formula, source, hyperfine field [kOe]
"NiFe2Se4 (lower-field site of two Fe sites, magnetically ordered, for Fe)", measured, 35
"Ni0.98Co0.02 (powder, Co site, dilute Co in Ni, for Co, 298 K)", measured, 111